Experimental results

formula & method & magnetic order \\
\hline
YbFeO3 (Pnma, orthorhombic perovskite, G-type) & experiment & antiferromagnetic \\
Rb2NiF4 (I4/mmm, tetragonal) & experiment & antiferromagnetic \\